Reported measurements

composition, source, linear thermal expansion coefficient [10⁻⁶/K]
"Al2O3 (hexagonal, along a)", measured, 6.65
"Er (polycrystal, provisional recommended value, 1000 K)", measured, 15.7
"Cd (approximate, in the basal plane, 298 K)", measured, 20
Pu (ε), measured, 26
BaSi2O5 (amorphous), measured, 10.35
Nd (1000 K), measured, 11
WC (298 K), measured, 6
"Sb (along c, 313 K)", measured, 16.92